E_g(CdIn2Se4 (α)) = 1.51 eV.

HgIn2Te4 possesses a bandgap of about 0.86 eV.